Measured properties

compound, source, melting point [K]
Xe (solid), experimental, 161
ZnSe (cubic), experimental, 1790
W2B5 (P63/mmc), experimental, 2640
POF2Br, experimental, 188
Ne (solid), experimental, 24
Li2B4O7, experimental, 1180
RbTeCl3, experimental, 827
H2O (ice Ih), experimental, 273